Reported measurements

Cu (standard enthalpy of atomisation, 298 K) | experimental | cohesive energy 338 kJ/mol
Rb (sublimation enthalpy to gaseous atoms) | experimental | cohesive energy 82 kJ/mol
As (atomisation energy) | experimental | cohesive energy 302 kJ/mol
Os (enthalpy of atomisation at 298.15 K, 298.15 K) | experimental | cohesive energy 791 kJ/mol
Rb (extrapolated to the melting point) | experimental | cohesive energy 76 kJ/mol
Zn (enthalpy of atomisation) | experimental | cohesive energy 131 kJ/mol
Cu (sublimation enthalpy to gaseous atoms) | experimental | cohesive energy 338 kJ/mol
Mg (atomisation enthalpy at 298 K, from the element's standard state, 298 K) | experimental | cohesive energy 146 kJ/mol
Kr (solid, latent heat of sublimation at triple point, 115.776 K) | experimental | cohesive energy 11 kJ/mol
Cu (enthalpy of atomization from standard state, 298 K) | experimental | cohesive energy 338 kJ/mol
Sn (enthalpy of atomisation of the solid metal) | experimental | cohesive energy 301 kJ/mol
Be (P63/mmc, hcp) | experimental | cohesive energy 322 kJ/mol
Nb (standard sublimation enthalpy, 298 K) | experimental | cohesive energy 733 kJ/mol
Tl (sublimation enthalpy at 298.15 K, 298 K) | experimental | cohesive energy 181 kJ/mol
SiO2 (atomisation enthalpy) | experimental | cohesive energy 1860 kJ/mol
C (enthalpy of atomization) | experimental | cohesive energy 716 kJ/mol
In (standard enthalpy of atomization at 298 K, 298 K) | experimental | cohesive energy 244 kJ/mol
Tl (enthalpy of atomization at 298 K, 298 K) | experimental | cohesive energy 180 kJ/mol
Bi (enthalpy of atomization at 298 K, 298 K) | experimental | cohesive energy 208 kJ/mol
Al (enthalpy of atomisation at 25 C, 298 K) | experimental | cohesive energy 326 kJ/mol
Y (atomisation enthalpy at 298.15 K, 298.15 K) | experimental | cohesive energy 423 kJ/mol
W (heat of atomisation) | experimental | cohesive energy 849 kJ/mol
W (standard enthalpy of atomisation at 298.15 K, 298 K) | experimental | cohesive energy 849 kJ/mol
Cu2O (298 K) | experimental | cohesive energy 1090 kJ/mol